Measured properties

formula, source, unit cell
Ce3Ni2B2N3 (tetragonal), experimental, a = 3.57 Å
"K2LiAlF6 (6L elpasolite, low-temperature K2LiAlF6 type, low-temperature form)", experimental, "a = 5.574 Å, c = 13.65 Å"